formula & method & electronic permittivity \\
\hline
KAlSi2O6 (leucite, at optical frequencies, natural mineral, in the basal plane) & experiment & 2.3 \\